composition	linear thermal expansion coefficient (experimental) [10⁻⁶/K]
HfN (cubic)	6.48
SiC (ceramic, pressureless sintered, 0% open porosity, 293 to 1273 K)	4.1
PbTiO3 (average linear, anisotropic material, 373 to 873 K)	-5.4
Yb2O3 (1550 K)	9.7